- GaSr2Ca3Cu4O11 (polycrystal, tetragonal, ambient-pressure synthesis): unit cell (experimental) a = 3.903 Å
- MnBi (P63/mmc, NiAs type): unit cell (experimental) a = 4.26 Å, c = 6.08 Å
- Au0.354Ag0.646: unit cell (experimental) a = 4.079 Å
- Pt11Zr9 (I4/m): unit cell (experimental) a = 10.297 Å, c = 6.888 Å
- In2O3 (film, cubic, thermal oxide layer on CuInSe2): unit cell (experimental) a = 10.13 Å
- LiMgP (filled fluorite type): unit cell (experimental) a = 6.02 Å
- Cr2O3 (R-3c, corundum): unit cell (experimental) a = 4.952 Å, c = 13.599 Å
- MnFeSi (hexagonal): unit cell (experimental) a = 8.866 Å, c = 8.655 Å
- Nb3Sb (Pm-3n, β-W): unit cell (experimental) a = 5.263 Å
- Yb2(SO4)3(H2O)8: unit cell (experimental) a = 13.417 Å, b = 6.642 Å, c = 18.11 Å
- NiMnSb (F-43m, C1_b half-Heusler): unit cell (experimental) a = 5.92 Å
- Na3As (P63/mmc, Na3As type): unit cell (experimental) a = 5.088 Å, c = 8.982 Å
- Ti4O7 (α, triclinic cell): unit cell (experimental) a = 5.591 Å, b = 7.131 Å, c = 12.487 Å
- Ge3Rh5 (orthorhombic, related to InNi2): unit cell (experimental) a = 5.42 Å, b = 10.32 Å, c = 3.96 Å
- Ca2SiS4 (orthorhombic): unit cell (experimental) c = 6.21 Å
- Cs3PrF7 (cubic, (NH4)3ZrF7 type): unit cell (experimental) a = 9.926 Å
- (Cs6Cl)2Cs5(Ga15Ge9Se48): unit cell (experimental) a = 14.387 Å, c = 28.012 Å
- NiAs (NiAs type): unit cell (experimental) a = 3.602 Å, c = 5.009 Å
- CrF5 (VF5 type): unit cell (experimental) a = 5.5 Å, b = 16.3 Å, c = 7.4 Å
- KAlSi3O8 (low microcline): unit cell (experimental) a = 8.597 Å
- Li1.075Cr0.075Ni0.35Mn1.5O4 (Fd-3m, powder, spinel, nominal composition): unit cell (experimental) a = 8.17 Å
- Ba7Sn3S13 (orthorhombic): unit cell (experimental) a = 12.386 Å, b = 24.173 Å, c = 8.872 Å
- Al5(PO4)3(SO4)(OH)4(H2O)4 (kribergite, triclinic): unit cell (experimental) a = 18.126 Å, b = 13.519 Å, c = 7.5 Å
- Cr (film, α-Mn type, electrodeposited, metastable): unit cell (experimental) a = 8.718 Å
- MgLiBi (ordered antifluorite type): unit cell (experimental) a = 6.75 Å
- LaSn3 (Pm-3m, L1_2): unit cell (experimental) a = 4.77 Å
- Rb2Sn4S9 (orthorhombic): unit cell (experimental) a = 11.891 Å, b = 11.887 Å, c = 25.915 Å
- Al7N5O3 (21R): unit cell (experimental) c = 57.216 Å
- Sc2V3Si4 (P41212): unit cell (experimental) a = 6.644 Å, c = 12.27 Å
- CrP (MnP type): unit cell (experimental) b = 5.36 Å, c = 3.13 Å
- Mg5(SiO4)2(OH)2 (hydroxyl-chondrodite, P21/b setting, a unique, alpha 108.7 deg): unit cell (experimental) a = 4.752 Å, b = 10.35 Å, c = 7.914 Å
- Cs2CoCl4 (K2SO4 type): unit cell (experimental) a = 9.72 Å, b = 7.38 Å, c = 12.94 Å